Reported measurements

| formula | electron mass [m_e], lab-measured |
|---|---|
| Ag2S (300 K) | 0.2 |
| Bi2Te3 (R-3m, cyclotron mass, B parallel to c, in the basal plane) | 0.06 |
| ZnO (298 K) | 0.3 |
| GaAs (Gamma6 band edge) | 0.0665 |
| CdS (P63mc, wurtzite, 298 K) | 0.18 |
| GaAs (density-of-states, Gamma minimum) | 0.067 |
| BaSnO3 (Pm-3m, film, 1.6e+19 carriers per cm³, cubic perovskite, n-type doped) | 0.19 |
| Ga0.47In0.53As (band-edge, corrected for non-parabolicity and polaron, from InAs-like phonon series, 97 K) | 0.041 |